Measured properties

By experiment, one obtains for Mg0.85Al0.3Si0.85O3 (enstatite) a density of 3.3 g/cm³.

Measurements on SiC (6H) yield a density of 3.2 g/cm³.

Measurements on Ba(Eu0.5Pa0.5)O3 (perovskite-type) yield a density of 7.4 g/cm³.

Measurements on FeTiO3 (R-3, ilmenite, natural mineral, given as specific gravity) yield a density of 4.7 g/cm³.

By experiment, one obtains for Al2O3 a density of 3.9 g/cm³.

By experiment, one obtains for Ti0.33Fe0.67OF (P42/mnm, rutile, X-ray density) a density of 4.5 g/cm³.

Measurements on Ag3AuTe2 (petzite) yield a density of 9.2 g/cm³.

By experiment, one obtains for ZnO (P63mc, wurtzite, given as specific gravity) a density of 5.7 g/cm³.

By experiment, one obtains for LiIO3 (hexagonal) a density of 4.5 g/cm³.

By experiment, one obtains for Cs2Sn2S6 (triclinic, calculated from X-ray cell) a density of 3.8 g/cm³.

By experiment, one obtains for GaSb (F-43m, zincblende, solid at the melting point, 985 K) a density of 5.6 g/cm³.

By experiment, one obtains for Ca2SiO4 (monoclinic, 298 K) a density of 3.3 g/cm³.